The bandgap in Ag2ZnGeS4 amounts to 2.5 eV. Take the bandgap of NaSn0.5Fe0.5S2 to be 1.5 eV.